{"formula": "SiO2 (amorphous, labelled quartz, density and index of fused silica)", "source": "lab-measured", "nanoindentation hardness [GPa]": 9.5}
{"formula": "SiO2 (quartz, impurity grains embedded in geopolymer matrix, 298 K)", "source": "lab-measured", "nanoindentation hardness [GPa]": 14}
{"formula": "W (10 mN load)", "source": "lab-measured", "nanoindentation hardness [GPa]": 6.1}
{"formula": "ZnO (along c)", "source": "lab-measured", "nanoindentation hardness [GPa]": 5.4}
{"formula": "Ti50Ni25Cu25 (Pm-3m, polycrystal, B2, nanocrystalline, grain size 60-70 nm, amorphous alloy annealed at 450 C, maximum value)", "source": "lab-measured", "nanoindentation hardness [GPa]": 6.5}
{"formula": "C (film, diamond, polycrystalline HFACVD film on Si, higher of two distinct values, few valid indents, indenter blunting)", "source": "lab-measured", "nanoindentation hardness [GPa]": 80.3}
{"formula": "C (amorphous, film, diamond-like carbon, sputtered at room temperature, 400 W, on Al)", "source": "lab-measured", "nanoindentation hardness [GPa]": 12.3}
{"formula": "Cr2(O0.97N0.03)3 (R-3c, film, corundum, cathodic vacuum arc deposited coating)", "source": "lab-measured", "nanoindentation hardness [GPa]": 28}
{"formula": "W (film, 0.25 um thick coating)", "source": "lab-measured", "nanoindentation hardness [GPa]": 17.9}
{"formula": "Cu (film, 500 nm electroplated, unaged, annealed 250 C)", "source": "lab-measured", "nanoindentation hardness [GPa]": 1.42}
{"formula": "Si (film, n+-type polysilicon, polished, 20 nm indentation depth, 298 K)", "source": "lab-measured", "nanoindentation hardness [GPa]": 9}
{"formula": "Ni83.5Co10.8Cu5.7 (film, electrodeposited, nanocrystalline, grain size about 25 nm)", "source": "lab-measured", "nanoindentation hardness [GPa]": 7.2}
{"formula": "C (amorphous, film, diamond-like carbon, pulsed laser deposited, 51% sp3)", "source": "lab-measured", "nanoindentation hardness [GPa]": 26.48}
{"formula": "Yb0.35Co4Sb12 (Im-3, skutterudite, n-type)", "source": "lab-measured", "nanoindentation hardness [GPa]": 5.8}
{"formula": "C (amorphous, film, sputtered without N2, low density 1.4 g/cm3)", "source": "lab-measured", "nanoindentation hardness [GPa]": 16}
{"formula": "SiO2 (quartz, grains in sandstone, orientation unknown, mean of fitted distribution peak, 298 K)", "source": "lab-measured", "nanoindentation hardness [GPa]": 14.2}